Silicon diphosphide (SiP2) exhibits an energy gap of approximately 2.0 eV. GaP0.5As0.5 has an energy gap of 2.03 eV.